- FeNb0.6W0.4O4 (Fe3+ doublet, for Fe, 77 K): quadrupole splitting (experimental) 0.57 mm/s
- La2CuO4 (57Fe from dilute 57Co dopant, oxygen-deficient La2CuO4-y, paramagnetic, for Fe, 295 K): quadrupole splitting (experimental) 1.8 mm/s
- Sb2O4 (powder, α, given as e2qQ; Sb(III) site, for Sb, 78 K): quadrupole splitting (experimental) 16 mm/s
- Nd2Fe11.96Si2.04B (4e site, for Fe, 85 K): quadrupole splitting (experimental) 0.15 mm/s
- Y0.70Ca0.30Sr2Cu2.78Fe0.01(PO4)0.21O6.16 (Pmmm, species H, 20% of spectral area, for Fe, 298 K): quadrupole splitting (experimental) 0.97 mm/s
- Ti0.824Fe0.176 (β, 20 wt% Fe, homogenized, for Fe, 298 K): quadrupole splitting (experimental) 0.22 mm/s
- MnTiO3 (R-3c, MnTiO3 II, disordered ilmenite (high-pressure form, quenched), doped with 1 mol% 57FeTiO3, for Fe, 298 K): quadrupole splitting (experimental) 1.3 mm/s
- Fe3(PO4)2(H2O)8 (vivianite, Fe2+ at M2; natural, partly oxidised, for Fe, 298 K): quadrupole splitting (experimental) 3 mm/s
- Ca0.5La0.5FeO2.618 (powder, perovskite, octahedral Fe3+, S=5/2, 51.30 T component, negative sign, for Fe): quadrupole splitting (experimental) 0.098 mm/s
- GaAs (dilute 129I impurity from implanted 129mTe, as-implanted non-substitutional site, for I, 4.2 K): quadrupole splitting (experimental) 3.1 mm/s
- Na2Fe5Si8O22(OH)2 (riebeckite, Fe2+ at M1 site, for Fe, 298 K): quadrupole splitting (experimental) 2.8 mm/s
- FePO4 (Pnma, η (heterosite), for Fe, 298 K): quadrupole splitting (experimental) 1.5 mm/s
- Ca0.5La0.5FeO2.701 (powder, perovskite, tetrahedral Fe3+, S=5/2, 44.4 T component, for Fe): quadrupole splitting (experimental) 0.36 mm/s
- BaFe11MnO19 (powder, hexaferrite, 2a site, magnetic sextet, for Fe, 300 K): quadrupole splitting (experimental) 0.13 mm/s
- FeCl3 (for Fe, 298 K): quadrupole splitting (experimental) 0.2 mm/s
- SrFe12O19 (P63/mmc, powder, magnetoplumbite, 2a site, for Fe, 298 K): quadrupole splitting (experimental) 0.04 mm/s
- (Mg0.84Fe0.16)2SiO4 (β, wadsleyite, octahedral Fe2+, 19% of area; quenched from 15.5 GPa, for Fe, 298 K): quadrupole splitting (experimental) 2.8 mm/s
- Li7Sn2 (4h site, for Sn, 298 K): quadrupole splitting (experimental) 1.1 mm/s
- BaFe10Mn2O19 (powder, hexaferrite, 12k site, component 1, magnetic sextet, for Fe, 300 K): quadrupole splitting (experimental) 0.39 mm/s
- FePO4 (P3121, α, for Fe, 300 K): quadrupole splitting (experimental) 0.62 mm/s
- Fe1.875Cr0.125O3 (α (haematite), sextet, printed negative, for Fe, 300 K): quadrupole splitting (experimental) 0.19 mm/s
- Fe(ClO4)2(H2O)6 (low-temperature phase, below transition at 243 K on cooling; sign negative, for Fe): quadrupole splitting (experimental) 3.1 mm/s
- Na2TeO3 (for Te, 80 K): quadrupole splitting (experimental) 6.7 mm/s
- SrFe2Cr10O19 (2b site, paramagnetic, for Fe, 295 K): quadrupole splitting (experimental) 2.2 mm/s